Experimental results

## Fe0.512Ni0.488 (composition converted from nominal wt% Ni)
Lab-measured results
resistivity: 45 μΩ cm

## Fe0.77B0.23 (amorphous)
Lab-measured results
resistivity: 243 μΩ cm

## Cu0.046Ni0.954 (5 wt% Cu, 100 K)
Lab-measured results
resistivity: 5.2 μΩ cm

## Ti (P63/mmc, hcp (α), along c, 700 K)
Lab-measured results
resistivity: 126 μΩ cm